Experimental results

formula & method & linear thermal expansion coefficient [10⁻⁶/K] \\
\hline
SiC (300 to 1073 K) & experiment & 4.7 \\
Ga2O3 (β, mean, above room temperature, along [001]) & experiment & 3.1 \\
NbB2 (300 to 1300 K) & experiment & 8 \\
TaN & experiment & 5.5 \\